compound & method & standard entropy [J/(mol K)] \\
\hline
PdO (298 K) & experiment & 39.3 \\
Cu2O (cubic, 298 K) & experiment & 92.9 \\
K2Cr2O7 (298 K) & experiment & 291 \\
NiSO4(H2O)6 & experiment & 334 \\
TiN (298 K) & experiment & 30.3 \\
Cu2O (cuprite, 298.15 K) & experiment & 93.14 \\
Mg2SiO4 (α, 300 K) & experiment & 94.85 \\
In (tetragonal, 298 K) & experiment & 57.8 \\
Na2HPO4(H2O)7 (298.15 K) & experiment & 434.6 \\
WO3 (monoclinic, 298 K) & experiment & 75.9 \\
RbBr (298.2 K) & experiment & 108.3 \\
FeSiO3 (298 K) & experiment & 93.9 \\
TiCl2 (P-3m1, 298.15 K) & experiment & 87.4 \\
Ge (diamond, marked uncertain, 298 K) & experiment & 31.1 \\
AgTl3Te2 (298 K) & experiment & 342.1 \\
C (P63/mmc, graphite, 298 K) & experiment & 5.69 \\
V2O5 (298 K) & experiment & 130.6 \\
Sb2O3 (298 K) & experiment & 110 \\
Hg2I2 (298 K) & experiment & 241.3 \\
BeI2 (298 K) & experiment & 121 \\
CaSO4 (anhydrite (insoluble)) & experiment & 106.69 \\
KH2PO4 (298 K) & experiment & 134.9 \\
Ge3N4 & experiment & 155 \\
CuMoO4 & experiment & 148.5 \\
Rb (Im-3m, bcc, 298 K) & experiment & 76.8 \\
LuF3 (orthorhombic, 298 K) & experiment & 94.8 \\
Sb2O3 (298 K) & experiment & 141.1 \\
CaSO4 (anhydrite, 298 K) & experiment & 106.7 \\
K2Si4O9 (298 K) & experiment & 265.7 \\
Na0.68Ca0.66Al1.99Si3.01O10(H2O)2.647 (mesolite, 298.15 K) & experiment & 363 \\
AuI (298 K) & experiment & 111.1 \\
Ti (298 K) & experiment & 30.5 \\